Task: give the experimental result for TiO2 (P42/mnm, rutile, pigment).
Answer: static permittivity 114

Task: give the experimental result for K0.45Na0.55NbO3 (ceramic, eps11, perpendicular to poling, constant strain (clamped), 298 K).
Answer: static permittivity 205

Task: give the experimental result for Ca3MgNb2O9 (ceramic, microwave frequency).
Answer: static permittivity 28

Task: give the experimental result for (Ba0.85Ca0.15)(Ti0.9Zr0.1)O3 (ceramic, poled, sintered at 1500 C).
Answer: static permittivity 2890

Task: give the experimental result for BaF2 (at 7.9 GHz, 300 K).
Answer: static permittivity 7.3

Task: give the experimental result for Ca(Dy0.5Ta0.5)O3 (ceramic, perovskite, microwave frequency).
Answer: static permittivity 30

Q: What static permittivity has been measured for K0.5Na0.5NbO3 (undoped)?
A: 400.

Task: give the experimental result for LiF (100 Hz to 10 GHz, 353 K).
Answer: static permittivity 9.1

Task: give the experimental result for BaTi0.92Ga0.08O2.96 (P63/mmc, ceramic, 6H hexagonal, at microwave frequency, processed in oxygen).
Answer: static permittivity 74

Task: give the experimental result for Sm0.3Y0.7TiNbO6 (ceramic, microwave frequency).
Answer: static permittivity 20

Q: What static permittivity has been measured for Pb2CdWO6 (perovskite, approximate, 298 K)?
A: 70.

Q: What static permittivity has been measured for Na0.5Bi4.5Ti4O15 (ceramic, bismuth layer structure, m = 4, grain-oriented by hot forging, poled, free, along poling axis, 0.1 wt% MnCO3 added)?
A: 149.

Q: What static permittivity has been measured for SiO2 (amorphous, fused silica, at 1 MHz and 3 GHz)?
A: 3.8.

Task: give the experimental result for Bi1.5ZnNb1.5O7 (ceramic, cubic pyrochlore, 97% dense, radio to microwave frequency).
Answer: static permittivity 150

Q: What static permittivity has been measured for RbI (at 1 kHz, 293 K)?
A: 4.9.

Q: What static permittivity has been measured for Bi2Te3 (R-3m, in the basal plane)?
A: 290.

Q: What static permittivity has been measured for Bi2O3 (α)?
A: 22.

Q: What static permittivity has been measured for RbCl (Fm-3m, NaCl structure, at 1 MHz, 302 K)?
A: 4.9.

Task: give the experimental result for GaTe (in the basal plane).
Answer: static permittivity 11

Q: What static permittivity has been measured for K0.48Na0.52NbO3 (film, at 10 or 100 kHz)?
A: 380.

Q: What static permittivity has been measured for Ca0.7Nd0.3Ti0.7Al0.3O3 (perovskite, at microwave frequency)?
A: 43.

Q: What static permittivity has been measured for NH4H2PO4 (unclamped (constant stress), along c)?
A: 16.

Task: give the experimental result for CuCl (ZnS structure).
Answer: static permittivity 7

Task: give the experimental result for MnTiO3 (ceramic, microwave frequency).
Answer: static permittivity 20

Q: What static permittivity has been measured for PbZr0.53Ti0.47O3 (ceramic, poled, constant stress (eps33T), along poling axis)?
A: 710.

Q: What static permittivity has been measured for CaF2 (Fm-3m, fluorite, 200 K)?
A: 6.7.

Q: What static permittivity has been measured for CdTe?
A: 10.

Task: give the experimental result for LiNbO3 (largest value, 300 K).
Answer: static permittivity 75

Task: give the experimental result for Ba8Ta6NiO24 (ceramic, microwave frequency).
Answer: static permittivity 28

Task: give the experimental result for SiO2 (amorphous, fused quartz, at 100 MHz).
Answer: static permittivity 3.8

Q: What static permittivity has been measured for Pb3MgNb2O9 (bulk value at 1 kHz, 298 K)?
A: 20000.

Q: What static permittivity has been measured for (Mg0.7Zn0.3)0.95Co0.05TiO3 (ceramic, approximate, microwave frequency, sintered at 1200 C)?
A: 20.